[experimental] B4C (whisker): density = 2519 kg/m³
[experimental] NH4Br (solid, 293 K): density = 2429 kg/m³